Experimental results

Au (fcc, intrinsic stacking fault) by measurement -> stacking-fault energy 0.032 J/m²
Ti0.46Al0.54 (P4/mmm, L1_0 gamma-TiAl, superlattice intrinsic fault (SISF), image-shift corrected, 298 K) by measurement -> stacking-fault energy 0.14 J/m²
Ag0.98Sn0.02 by measurement -> stacking-fault energy 0.013 J/m²
Co (fcc) by measurement -> stacking-fault energy 0.02 J/m²
Cu (intrinsic fault, indirect from stress-strain curve) by measurement -> stacking-fault energy 0.04 J/m²
Fe0.412Ni0.588 (Fm-3m, fcc (austenite)) by measurement -> stacking-fault energy 0.07 J/m²
Ti0.46Al0.54 (P4/mmm, L1_0 gamma-TiAl, superlattice intrinsic fault (SISF), tetragonal elastic constants used, 298 K) by measurement -> stacking-fault energy 0.143 J/m²
Pt by measurement -> stacking-fault energy 0.322 J/m²
Pb (Fm-3m, fcc) by measurement -> stacking-fault energy 0.0245 J/m²
Cd by measurement -> stacking-fault energy 0.175 J/m²
Al0.1CrFeCoNi (fcc) by measurement -> stacking-fault energy 0.012 J/m²
Ni0.601Co0.399 (intrinsic fault, 298 K) by measurement -> stacking-fault energy 0.09 J/m²
Cu (Fm-3m, fcc, intrinsic) by measurement -> stacking-fault energy 0.045 J/m²
Ti51.5Al47.2Mn1.3 (γ, superlattice intrinsic stacking fault (SISF); nominal alloy composition) by measurement -> stacking-fault energy 0.063 J/m²